Measured properties

AlN (film, epitaxial on Si(111), 0 PMOCVD cycles) | experimental | unit cell a = 3.15 Å, c = 4.96 Å
Ce3I(SiS4)2 (monoclinic) | experimental | unit cell c = 10.87 Å
K3MnF7 | experimental | unit cell a = 11.15 Å, b = 11.01 Å, c = 5.63 Å
HgO (montroydite, synthetic) | experimental | unit cell a = 6.61 Å, b = 3.51 Å, c = 5.5 Å
GdMg (Pm-3m, powder, CsCl type, 302 K) | experimental | unit cell a = 3.81 Å
Ni2P (P-62m, powder, Fe2P type) | experimental | unit cell c = 3.39 Å
Ta6Ni16Ge7 (Fm-3m, Mg6Cu16Si7 type) | experimental | unit cell a = 11.45 Å
Co2P2O7 | experimental | unit cell a = 13.25 Å, b = 8.35 Å, c = 9 Å